- Al (occupied bandwidth (Fermi energy)): valence band width (lab-measured) 10.6 eV
- InSb (F-43m, zincblende, lowest s-like valence band at zone centre, relative to valence band maximum): valence band width (lab-measured) 11.45 eV
- GeO2 (full valence band width at half height): valence band width (lab-measured) 9.6 eV
- Mo48Ru32B20 (amorphous, total width): valence band width (lab-measured) 10 eV